PuPt₃ has a band gap of 0 eV. It is a metal.

PuGa₃ has no band gap: it is a metal.

What is the band gap of PuRh₃? It has none, as it is a metal.

Take the band gap of Pu₃S₄ to be 0.5 eV.